{"formula": "Ba(OH)2 (α)", "source": "lab-measured", "melting point [K]": 681}
{"formula": "S", "source": "lab-measured", "melting point [K]": 393}
{"formula": "Li2O", "source": "lab-measured", "melting point [K]": 1700}
{"formula": "SrF2", "source": "lab-measured", "melting point [K]": 1710}